Experimental results

compound, source, unit cell
"FeSiO3 (clinoferrosilite, monoclinic)", lab-measured, "a = 9.709 Å, b = 9.087 Å, c = 5.228 Å"
"Co2Gd (Fd-3m, C15 Cu2Mg type)", lab-measured, a = 7.255 Å